- Si: Debye temperature (measured) 685 K
- LiH (7LiH, low-temperature value, calorimetric): Debye temperature (measured) 1190 K